Laboratory data

Experiment gives As (trigonal, specific gravity of mineral) a density of 5.7 g/cm³.
Experiments find that Na5.7(AlO2)5.7(SiO2)10.3(H2O)12 (zeolite P, tetragonal (gismondine type)) has a density of 2.15 g/cm³.